Reported measurements

As measured, CdTe (300 K) is found to have a linear thermal expansion coefficient of 4.8 10⁻⁶/K.

As measured, GdS is found to have a linear thermal expansion coefficient of 12 10⁻⁶/K.

As measured, P (white (P4)) is found to have a linear thermal expansion coefficient of 124 10⁻⁶/K.

Hf (P63/mmc, c.p.h., 100 K) was studied experimentally, and its linear thermal expansion coefficient equals 5.3 10⁻⁶/K.

Ta (Im-3m, bcc, 273 to 373 K) was studied experimentally, and its linear thermal expansion coefficient equals 6.7 10⁻⁶/K.

As measured, NiAl (Pm-3m, B2 (CsCl type)) is found to have a linear thermal expansion coefficient of 13 10⁻⁶/K.

As measured, Al2SiO4F2 (topaz, along a, 298 K) is found to have a linear thermal expansion coefficient of 4.5 10⁻⁶/K.

As measured, TiB2 (hexagonal) is found to have a linear thermal expansion coefficient of 4.6 10⁻⁶/K.